## MoO3 (calorimetric)
Lab-measured results
Debye temperature: 340 K

## NaCl (from low-temperature T^3 heat capacity, calorimetric)
Lab-measured results
Debye temperature: 321 K

## LaCu5 (polycrystal, Haucke compound, calorimetric)
Lab-measured results
Debye temperature: 258.9 K

## LiCl (Fm-3m, rock salt, Hill average of measured single-crystal constants, elastic, 295 K)
Lab-measured results
Debye temperature: 392 K

## ThFe4As12 (Im-3, filled skutterudite, fit below 10 K with an added Einstein term, calorimetric)
Lab-measured results
Debye temperature: 373 K

## NaCl (low-temperature limit, calorimetric)
Lab-measured results
Debye temperature: 320 K

## AgInSe2 (I-42d, chalcopyrite)
Lab-measured results
Debye temperature: 138 K

## BN (F-43m, c-BN (zincblende))
Lab-measured results
Debye temperature: 1610 K